Laboratory data

Experiment gives KLuNb6Cl18 (mean, inner Cl ligand, for Nb-Cl) a bond length of 2.452 Å.
Experiments find that Ba1.14Mo8O16 (triclinic, Mo(1)-Mo(2), distorted clusters, for Mo-Mo) has a bond length of 2.847 Å.
Experiment gives Er (P63/mmc, A3 (hcp), for Er-Er, 298 K) a bond length of 3.467 Å.
Experiments find that BAsO4 (I-4, for As-O) has a bond length of 1.66 Å.
Experiment gives CsF (Fm-3m, NaCl structure, half the experimental lattice constant, for Cs-F) a bond length of 3.01 Å.
Experiment gives Th2N2S (P-3m1, Ce2O2S type, for Th-S) a bond length of 3.01 Å.
Experiments find that BeH2 (for Be-H) has a bond length of 1.45 Å.
Experiment gives SbI3 (monoclinic, longest of three inequivalent bonds, for Sb-I) a bond length of 2.774 Å.